The band gap of IrMo3 is 0 eV, as it is metallic. ZrMo2 has no band gap: it is a metal.